Values from experiment

## Li (P63/mmc, α (hcp), 78 K)
Experimental results
unit cell: a = 3.111 Å